Values from experiment

- Ti (film, at 1800 nm, vapour-deposited on aluminium foil, 80-100 nm thick, read from smooth curve, 298 K): reflectance (measured) 54.4 %
- Cu3Se2 (P-421m, at 700 nm, umangite, R1 of bireflectance pair): reflectance (measured) 30.6 %
- Na (at 546 nm, computed from measured optical constants): reflectance (measured) 96.5 %
- Mn (at 460 nm, vacuum-distilled Mn): reflectance (measured) 61.6 %